Experimental results

Researchers measured CsNH2 (Pm-3m, β, for Cs-N) and found that its bond length is 3.52 Å.
Researchers measured KTeF5 (Pbcm, basal F1 site, for Te-F) and found that its bond length is 1.96 Å.